YOs₄P₁₂ is metallic, so its band gap is 0 eV.

It takes 0.3 eV to lift an electron across the band gap of CeOs₄P₁₂.